By experiment, one obtains for U2Ga3 (orthorhombic, fit below 250 K) a Curie-Weiss temperature of 22.5 K.

By experiment, one obtains for MnSe a Curie-Weiss temperature of -360 K.